| compound | unit cell, experimental |
|---|---|
| EuBr2 (P4/n, SrBr2 type) | a = 11.574 Å, c = 7.098 Å |
| NaFe3(SO4)2(OH)6 (natrojarosite, synthetic) | a = 7.312 Å |